Q: What magnetic order has been measured for CePd2Si2 (tetragonal)?
A: antiferromagnetic.

Q: What magnetic order has been measured for CsMn2(CN)6(H2O)0.5?
A: ferrimagnetic.

Task: give the experimental result for DyH2.
Answer: magnetic order antiferromagnetic

Q: What magnetic order has been measured for NdNiC2 (orthorhombic)?
A: antiferromagnetic.

Task: give the experimental result for PtMn (fct).
Answer: magnetic order antiferromagnetic

Q: What magnetic order has been measured for La(Fe0.68Al0.32)13 (Fm-3c, NaZn13 type)?
A: ferromagnetic.

Q: What magnetic order has been measured for Fe0.65Al0.35 (powder, disordered alloy, 6 nm grains)?
A: ferromagnetic.

Task: give the experimental result for V3O5.
Answer: magnetic order antiferromagnetic

Task: give the experimental result for Dy5Ge2Si2.
Answer: magnetic order antiferromagnetic

Q: What magnetic order has been measured for TmCo12B6?
A: ferrimagnetic.

Task: give the experimental result for FeCr2O4 (Fd-3m, spinel).
Answer: magnetic order ferrimagnetic

Task: give the experimental result for Nd2Co12P7 (ground state, Nd sublattice antiparallel to Co sublattice).
Answer: magnetic order antiferromagnetic

Task: give the experimental result for FeV2O4 (Fd-3m, spinel).
Answer: magnetic order ferrimagnetic

Task: give the experimental result for FePS3 (zigzag order).
Answer: magnetic order antiferromagnetic

Q: What magnetic order has been measured for Ce(Pt0.7Pd0.3)6Al3 (polycrystal)?
A: antiferromagnetic.

Task: give the experimental result for MnCr1.8V0.2S4 (Fd-3m, spinel, collinear Neel at 4.2 K, 4.2 K).
Answer: magnetic order ferrimagnetic